Experimental results

Experiment gives NaWO3 (perovskite) a unit cell of a = 3.86 Å.

Experiments find that KCa4Si8O20F(H2O)8 (S5_2 type) has a unit cell of a = 9.02 Å, c = 15.87 Å.

Experiment gives ZrMn2 (P63/mmc, MgZn2 type (C14)) a unit cell of c = 8.25 Å.

Experiments find that CePO4 (monazite) has a unit cell of a = 6.79 Å, b = 7.02 Å, c = 6.47 Å.

Experiment gives LiRhTiO4 (spinel) a unit cell of a = 8.39 Å.

Experiments find that LiGaO2 (orthorhombic) has a unit cell of a = 5.41 Å, b = 6.38 Å, c = 5.01 Å.

Experiments find that CeVO3 (perovskite type) has a unit cell of a = 3.9 Å.

Experiment gives Hg (I4/mmm, β, phase formed by applying pressure, 77 K) a unit cell of a = 4 Å, c = 2.83 Å.

Experiment gives MnSe (Fm-3m, alpha, NaCl type, 250 K) a unit cell of a = 5.46 Å.

Experiments find that Er2SiO4Se has a unit cell of a = 6 Å, b = 6.88 Å, c = 10.75 Å.

Experiments find that PbAl12O19 (P63/mmc, magnetoplumbite, along c) has a unit cell of c = 22.03 Å.

Experiments find that RbNiFeF6 (Fd-3m, RbNiCrF6 type) has a unit cell of a = 10.27 Å.

Experiments find that CuDy3SnS7 (hexagonal) has a unit cell of a = 9.68 Å.

Experiments find that Pb1.2Mo6Se8 (rhombohedral Chevrel phase) has a unit cell of a = 9.53 Å, c = 11.94 Å.

Experiments find that H2 (hexagonal, solid parahydrogen) has a unit cell of a = 3.76 Å.

Experiment gives Al4.58Si1.29V0.14O9.71 (powder, mullite, 3.5 wt% V2O4, formula from wt% analysis) a unit cell of a = 7.55 Å, b = 7.7 Å, c = 2.89 Å.

Experiment gives Pr (Im-3m, β, bcc (tungsten type), high-temperature phase, above 792 C) a unit cell of a = 4.13 Å.

Experiments find that Cu2CoSn (Fm-3m, Cu2MnAl type) has a unit cell of a = 5.98 Å.

Experiment gives Ni60.5P1.1Sn38.4 (P63/mmc, InNi2 type, Ni3Sn2 HT, composition from EDX/WDS, annealed at 700 °C, in multiphase sample) a unit cell of a = 4.08 Å, c = 5.16 Å.

Experiment gives ZnMn2O4 (tetragonally distorted spinel, face-centred pseudo-cubic cell, 298 K) a unit cell of a = 8.09 Å.

Experiments find that K2TiF6 (cubic, high-temperature phase, formed at 300-350 C) has a unit cell of a = 8.32 Å.

Experiments find that K4Nd(NCS)7(H2O)4 (B2/b setting, unique axis c) has a unit cell of a = 25.25 Å, b = 20.62 Å, c = 6.86 Å.

Experiment gives PuO (Fm-3m, NaCl type, preparations of varying purity) a unit cell of a = 4.96 Å.

Experiment gives Mo6Se5Cl3 a unit cell of a = 9.64 Å, c = 11.05 Å.

Experiments find that Pb5Cu4Cl10(OH)8(H2O)2 (pseudoboleite) has a unit cell of a = 15.29 Å, c = 30.59 Å.

Experiment gives Ni3P (I-4, powder, Ni3P type, 298 K) a unit cell of a = 8.95 Å.

Experiment gives CaCl2 (orthorhombic) a unit cell of a = 6.25 Å, b = 6.44 Å, c = 4.21 Å.

Experiments find that Bi4Pb1.5Ti4.5O16.5 (Aurivillius m=4.5, orthorhombic) has a unit cell of a = 5.44 Å, b = 5.45 Å, c = 45.53 Å.

Experiment gives LaScO3 (orthorhombic) a unit cell of a = 5.68 Å, b = 5.79 Å, c = 8.1 Å.

Experiment gives Pb5Sb4S11 (α, monoclinic, mineral boulangerite) a unit cell of b = 23.54 Å.

Experiment gives TlPbAs3S6 (edenharterite) a unit cell of a = 15.48 Å.

Experiments find that Na2Ce2Sr6(PO4)6(OH)2 (P-3, apatite) has a unit cell of c = 7.12 Å.